Table 6. Gap of some solids
Material	E_g (eV)
RuPAs	0.8
URuSn	0